Consider GaF3, which has a bandgap of approximately 9.8 eV.

Ni2MnGa is a metal, with no bandgap.